[experimental] NaCl (Fm-3m, NaCl structure, 298 K): thermal conductivity = 6.32 W/(m K)
[experimental] UO2 (ceramic, dense, fine-grained, typical value, 373 K): thermal conductivity = 8 W/(m K)
[experimental] InAs (400 K): thermal conductivity = 16.7 W/(m K)
[experimental] Al6Si2O13 (ceramic, mullite, 1673 K): thermal conductivity = 3.8 W/(m K)